Measured properties

[experimental] NaFe3(SO4)2(OH)6 (natrojarosite, synthetic): unit cell = c = 16.62 Å
[experimental] TbO2 (Fm-3m, fluorite, 298 K): unit cell = a = 5.213 Å
[experimental] Pb2CoTeO6 (polycrystal, cubic, 450 K): unit cell = a = 8.033 Å
[experimental] Ca(UO2)2(PO4)2(H2O)6 (P4/nmm, meta-autunite): unit cell = a = 6.98 Å, c = 8.42 Å
[experimental] W6Cl18 (hexagonal cell): unit cell = a = 14.91 Å, c = 8.45 Å
[experimental] V2C (α, orthorhombic): unit cell = b = 5.74 Å
[experimental] KAlSi2O6 (leucite, cubic, high-temperature form, stable above 625 C): unit cell = a = 13.4 Å
[experimental] Be2Ti (Fd-3m, C15): unit cell = a = 6.453 Å